Band gap
- Cs3Cu2I5: 3.8 eV
- Cu3YS3: 1.78 eV